Reported measurements

When SmFeSi (P4/nmm, PbFCl type) is measured, the Curie temperature is 40 K.
Researchers measured BiMnO3 (C2, monoclinically distorted perovskite, approximate) and found that its Curie temperature is 100 K.